Experimental results

Experiments find that CO (P63/mmc, β, hexagonal) has a heat of fusion of 0.8356 kJ/mol.